Experimental results

U3Si (tetragonal) by measurement -> linear thermal expansion coefficient 14.8 10⁻⁶/K
Al2O3 (α (ruby), doped with 0.05 wt% Cr3+, 298 K) by measurement -> linear thermal expansion coefficient 6 10⁻⁶/K
La3Ga5SiO14 (langasite, in the basal plane) by measurement -> linear thermal expansion coefficient 5.63 10⁻⁶/K
AlN (P63mc, wurtzite) by measurement -> linear thermal expansion coefficient 4 10⁻⁶/K